{"formula": "Sr0.75Ba0.25Nb2O6 (effective transverse coefficient r_c)", "source": "measured", "Pockels coefficient [pm/V]": 1400}
{"formula": "K1.2Li0.8Nb2O6 (at 633 nm, tetragonal (4mm), r33, unclamped)", "source": "measured", "Pockels coefficient [pm/V]": 78}
{"formula": "Ba2NaNb5O15 (at 633 nm, orthorhombic, r51, high frequency (clamped))", "source": "measured", "Pockels coefficient [pm/V]": 88}
{"formula": "BaTiO3 (at 546 nm, effective rc = r33-(n1/n3)^3 r13, clamped)", "source": "measured", "Pockels coefficient [pm/V]": 23}
{"formula": "KH2PO4 (at 500 nm, tetragonal, r63)", "source": "measured", "Pockels coefficient [pm/V]": 9.5}
{"formula": "LiNbO3 (at 633 nm, r33, 1 MHz to 1 THz)", "source": "measured", "Pockels coefficient [pm/V]": 30.8}
{"formula": "SiO2 (quartz, r11 (printed r_xxx), clamped)", "source": "measured", "Pockels coefficient [pm/V]": 0.23}
{"formula": "Ca2Nb2O7 (at 633 nm, r41)", "source": "measured", "Pockels coefficient [pm/V]": 2.7}
{"formula": "KNbO3 (orthorhombic perovskite, mm2, r33)", "source": "measured", "Pockels coefficient [pm/V]": 64}
{"formula": "ZnSe (at 546 nm, cubic -43m, r41, unclamped (low frequency))", "source": "measured", "Pockels coefficient [pm/V]": 2}
{"formula": "GaP (cubic, point group -43m, r41, 298 K)", "source": "measured", "Pockels coefficient [pm/V]": 0.97}
{"formula": "LiTaO3 (r42 = r51)", "source": "measured", "Pockels coefficient [pm/V]": 20}
{"formula": "LiTaO3 (effective coefficient r_e, not a single tensor component)", "source": "measured", "Pockels coefficient [pm/V]": 21.5}
{"formula": "KH2PO4 (at 633 nm, tetragonal, r41, unclamped)", "source": "measured", "Pockels coefficient [pm/V]": 8}
{"formula": "CdS (at 3390 nm, hexagonal 6mm, r51, unclamped)", "source": "measured", "Pockels coefficient [pm/V]": 2}
{"formula": "LiTaO3 (R3c, r33)", "source": "measured", "Pockels coefficient [pm/V]": 30}
{"formula": "K2Mn2(SO4)3 (P213, langbeinite type, r41, 453-642 nm)", "source": "measured", "Pockels coefficient [pm/V]": 2}
{"formula": "Ba2NaNb5O15 (at 633 nm, orthorhombic, r33, at 100 MHz)", "source": "measured", "Pockels coefficient [pm/V]": 29}
{"formula": "LiTaO3 (at 633 nm, r33, high frequency, clamped)", "source": "measured", "Pockels coefficient [pm/V]": 33}
{"formula": "Sr0.75Ba0.25Nb2O6 (at 633 nm, tetragonal 4mm, r13, unclamped)", "source": "measured", "Pockels coefficient [pm/V]": 67}
{"formula": "Ba2NaNb5O15 (at 633 nm, orthorhombic, tungsten bronze type, r23)", "source": "measured", "Pockels coefficient [pm/V]": 13}
{"formula": "BaTiO3 (r42, clamped (high frequency), 298 K)", "source": "measured", "Pockels coefficient [pm/V]": 820}
{"formula": "BaTiO3 (at 632.8 nm, r51, unclamped, 298 K)", "source": "measured", "Pockels coefficient [pm/V]": 1300}
{"formula": "CuI (at 550 nm, cubic (-43m), r41)", "source": "measured", "Pockels coefficient [pm/V]": -5}
{"formula": "LiNbO3 (at 633 nm, r42, clamped, at 250 MHz)", "source": "measured", "Pockels coefficient [pm/V]": 28}
{"formula": "BaTiO3 (at 546 nm, tetragonal, effective rc = r33-(n1/n3)^3 r13, unclamped)", "source": "measured", "Pockels coefficient [pm/V]": 108}
{"formula": "KTa0.62Nb0.38O3 (at 546 nm, tetragonal, r13, unclamped, approximate, includes converse piezoelectric contribution, poled single domain, 295 K)", "source": "measured", "Pockels coefficient [pm/V]": -100}
{"formula": "CdSe (at 3390 nm, hexagonal (6mm), r33, clamped)", "source": "measured", "Pockels coefficient [pm/V]": 4.3}
{"formula": "KH2PO4 (at 546 nm, r41, unclamped (low frequency))", "source": "measured", "Pockels coefficient [pm/V]": 8.8}
{"formula": "Bi4(GeO4)3 (cubic -43m, r41, unclamped, 450 to 620 nm)", "source": "measured", "Pockels coefficient [pm/V]": 1.03}
{"formula": "ZnSe (cubic)", "source": "measured", "Pockels coefficient [pm/V]": 1.6}
{"formula": "KH2PO4 (at 550 nm)", "source": "measured", "Pockels coefficient [pm/V]": 10.6}